Reported measurements

By experiment, one obtains for NaHSO4 (298 K) a formation enthalpy of -1118.8 kJ/mol.

By experiment, one obtains for RuO4 (monoclinic, 298 K) a formation enthalpy of -240 kJ/mol.

Measurements on ZnSO4(H2O)1 (monoclinic, 298 K) yield a formation enthalpy of -1299 kJ/mol.

By experiment, one obtains for Fe3O4 a formation enthalpy of -1090 kJ/mol.

By experiment, one obtains for CrH (298 to 423 K) a formation enthalpy of -6 kJ/mol.

By experiment, one obtains for MoO2Cl2 (298 K) a formation enthalpy of -727 kJ/mol.

Measurements on SbF3 (Ama2, 298 K) yield a formation enthalpy of -908.8 kJ/mol.

Measurements on NaAlSi3O8 (albite, 298 K) yield a formation enthalpy of -3929.9 kJ/mol.

Measurements on Si3N4 (P31c, α) yield a formation enthalpy of -828.9 kJ/mol.

By experiment, one obtains for CsN3 a formation enthalpy of -10 kJ/mol.

By experiment, one obtains for Fe3Se4 (γ, 298.15 K) a formation enthalpy of -257.3 kJ/mol.

By experiment, one obtains for MgFe2O4 (298 K) a formation enthalpy of -1427.7 kJ/mol.

Measurements on Re2O7 yield a formation enthalpy of -1230 kJ/mol.

By experiment, one obtains for Na2O (γ, 298.15 K) a formation enthalpy of -417.98 kJ/mol.

Measurements on MnS (298 K) yield a formation enthalpy of -214.2 kJ/mol.

Measurements on MgCO3 (298 K) yield a formation enthalpy of -1096 kJ/mol.

By experiment, one obtains for SeO2 (298 K) a formation enthalpy of -231 kJ/mol.

Measurements on LiBr (Fm-3m, B1, 298.15 K) yield a formation enthalpy of -350.9 kJ/mol.

Measurements on Mn3O4 (I41/amd, hausmannite, 298.15 K) yield a formation enthalpy of -1387 kJ/mol.

Measurements on Sn (Fd-3m, grey, 298 K) yield a formation enthalpy of -2.13 kJ/mol.

By experiment, one obtains for Na2S4 (tetragonal, 298 K) a formation enthalpy of -411 kJ/mol.

Measurements on WCl5 (298 K) yield a formation enthalpy of -515 kJ/mol.

By experiment, one obtains for CaH2 (distorted PbCl2 type, 298 K) a formation enthalpy of -174.5 kJ/mol.

By experiment, one obtains for HgO (montroydite (red), 298 K) a formation enthalpy of -90.81 kJ/mol.

By experiment, one obtains for VO (298 K) a formation enthalpy of -430.95 kJ/mol.

By experiment, one obtains for XeF6 (solid, 298 K) a formation enthalpy of -338 kJ/mol.

Measurements on CuO (C2/c, tenorite, 298 K) yield a formation enthalpy of -157.32 kJ/mol.

Measurements on Na2SO4 (298 K) yield a formation enthalpy of -1390 kJ/mol.

By experiment, one obtains for CuSO4(H2O) (298.15 K) a formation enthalpy of -1084 kJ/mol.

Measurements on ZrC (cubic) yield a formation enthalpy of -197 kJ/mol.

Measurements on NiSi2 yield a formation enthalpy of -85.8 kJ/mol.

Measurements on Hg(CN)2 (298 K) yield a formation enthalpy of 261.5 kJ/mol.